Q: What thermal conductivity has been measured for WC (specimen found cracked after test, 1659.3 K)?
A: 0.47 W/(cm K).

Task: give the experimental result for Zr (hexagonal, 298 K).
Answer: thermal conductivity 0.21 W/(cm K)

Q: What thermal conductivity has been measured for Al2O3 (R-3c, sapphire, 300 K)?
A: 0.34 W/(cm K).

Q: What thermal conductivity has been measured for Al2O3?
A: 0.23 W/(cm K).

Task: give the experimental result for SiC (P63mc, 2e+18 carriers per cm³, 6H).
Answer: thermal conductivity 3.2 W/(cm K)

Task: give the experimental result for Cu.
Answer: thermal conductivity 4.2 W/(cm K)

Task: give the experimental result for Fe (purity at least 99.9%, 600 K).
Answer: thermal conductivity 0.55 W/(cm K)

Task: give the experimental result for GaAs (F-43m, zincblende).
Answer: thermal conductivity 0.54 W/(cm K)

Task: give the experimental result for PtSb2 (Pa-3, 8e+17 carriers per cm³, pyrite, p-type, 77 K).
Answer: thermal conductivity 1.1 W/(cm K)

Task: give the experimental result for Fe (bcc, 99.998% pure, annealed, 100 K).
Answer: thermal conductivity 1.3 W/(cm K)

Task: give the experimental result for W (273 K).
Answer: thermal conductivity 1.7 W/(cm K)

Task: give the experimental result for UO2.066 (ceramic, 96% dense, not corrected for porosity, 398 K).
Answer: thermal conductivity 0.035 W/(cm K)